Researchers measured V (polycrystal, for S, 1593 to 1793 K) and found that its diffusion prefactor D0 is 0.031 cm²/s.